[measured] (AlF)2SiO4 (topaz, at 7 kHz, along a, 297 K): static permittivity = 6.62
[measured] Dy2S3 (I-43d, γ, Th3P4-defect structure): static permittivity = 17.1
[measured] Bi0.75Ba0.25Fe0.75Ti0.25O3 (ceramic, doped with 0.1 wt% MnO2): static permittivity = 557
[measured] MgSiO3 (Pbca, enstatite): static permittivity = 8.23
[measured] Ba0.7Sr0.3TiO3 (film, 40 nm thick film, Pt electrodes): static permittivity = 450
[measured] Al2SiO4F2 (topaz, at 400 MHz, along b): static permittivity = 6.7
[measured] K3Li2Nb5O15 (4mm, in the basal plane, 303 K): static permittivity = 309
[measured] AgTa0.38Nb0.62O3 (film, polar-axis oriented film on LaAlO3, thin film capacitor): static permittivity = 224